Experimental results

As measured, Ag3SbS3 (at 420 nm, pyrargyrite, maximum) is found to have a reflectance of 41 %.
As measured, Mn (at 435.8 nm) is found to have a reflectance of 50 %.
As measured, Au (at 193 nm) is found to have a reflectance of 21 %.
As measured, Al (at 10000 nm, polished surface) is found to have a reflectance of 97 %.
As measured, Ni (at 260 nm) is found to have a reflectance of 47.5 %.
Al (at 10000 nm) was studied experimentally, and its reflectance equals 99 %.
Al (at 1060 nm) was studied experimentally, and its reflectance equals 96 %.
As measured, Zn (at 668 nm) is found to have a reflectance of 73 %.
As measured, LiF (at 420 nm) is found to have a reflectance of 3 %.
CoAs2 (at 546 nm, safflorite, R2, higher polarised reflectance, natural mineral, may contain Fe and Ni) was studied experimentally, and its reflectance equals 54.6 %.